{"formula": "GaP (at 1150 nm, cubic (-43m), r41, unclamped)", "source": "measured", "Pockels coefficient [pm/V]": -1.1}
{"formula": "HgS (at 633 nm, r11, unclamped)", "source": "measured", "Pockels coefficient [pm/V]": 3.1}
{"formula": "KNbO3 (r42, unclamped)", "source": "measured", "Pockels coefficient [pm/V]": 380}
{"formula": "NH4H2PO4 (r63, clamped, magnitude only)", "source": "measured", "Pockels coefficient [pm/V]": 5.5}
{"formula": "GaP (r41)", "source": "measured", "Pockels coefficient [pm/V]": 1.1}
{"formula": "KH2AsO4 (at 546 nm, tetragonal, r63, unclamped)", "source": "measured", "Pockels coefficient [pm/V]": 11}
{"formula": "Pb0.9La0.05Li0.05Zr0.53Ti0.47O3 (ceramic, perovskite, effective r_c)", "source": "measured", "Pockels coefficient [pm/V]": 580}
{"formula": "(NH4)2Mn2(SO4)3 (at 546 nm, langbeinite, r41, unclamped)", "source": "measured", "Pockels coefficient [pm/V]": 0.53}
{"formula": "CuCl (at 633 nm, r41, clamped (high frequency))", "source": "measured", "Pockels coefficient [pm/V]": 2.4}
{"formula": "GaPO4 (at 632.8 nm, low-temperature form, point group 32, r41, unclamped, right-handed crystal, IEEE 176-1987 sign, 298 K)", "source": "measured", "Pockels coefficient [pm/V]": -0.62}
{"formula": "Pb0.86La0.14(Zr0.3Ti0.7)0.965O3 (ceramic, effective transverse coefficient r_c, poled to saturation remanence)", "source": "measured", "Pockels coefficient [pm/V]": 112}
{"formula": "LiNbO3 (at 632.8 nm, 3m, r13, clamped, congruent Li/Nb=0.972)", "source": "measured", "Pockels coefficient [pm/V]": 9.1}
{"formula": "KNbO3 (at 632.8 nm, r51, unclamped, 298 K)", "source": "measured", "Pockels coefficient [pm/V]": 120}
{"formula": "ZnS (at 3390 nm, cubic (-43m), r41, clamped)", "source": "measured", "Pockels coefficient [pm/V]": 1.4}
{"formula": "KTiOAsO4 (orthorhombic, r13, unclamped)", "source": "measured", "Pockels coefficient [pm/V]": 15}
{"formula": "NH4H2PO4 (tetragonal, r41)", "source": "measured", "Pockels coefficient [pm/V]": 24}